Measured properties

compound & method & piezoelectric coefficient d14 [pC/N] \\
\hline
BiB3O6 (α, 298 K) & experiment & 10.9 \\